formula	unit cell (experimental)
HgO (hexagonal, cinnabar type)	a = 3.577 Å, c = 8.681 Å
Cd2Os2O7 (Fd-3m, pyrochlore)	a = 10.16 Å
Tl2CuF4 (I4/mmm, K2NiF4 type)	a = 4.199 Å, c = 13.66 Å
Li5ReO6 (P3112)	a = 5.034 Å, c = 14.141 Å
Li2Fe1.26Ti0.37O3.63 (Fm-3m, rock-salt)	a = 4.15 Å
Cu2CdSiS4 (orthorhombic, low-temperature modification)	a = 7.609 Å
Na2Th2(SO4)5(H2O)4	a = 16.639 Å, b = 9.081 Å, c = 25.078 Å
GaTe3 (hexagonal)	a = 6.43 Å, c = 14.2 Å
Cs2LiTbBr6 (Fm-3m, elpasolite (cubic K2NaAlF6 type))	a = 11.073 Å
CeSCl (orthorhombic)	a = 7.04 Å, b = 13.46 Å, c = 6.76 Å
TiO2 (I41/amd, anatase)	a = 3.8 Å
Fe2CdO4 (Fd-3m, spinel)	a = 8.7 Å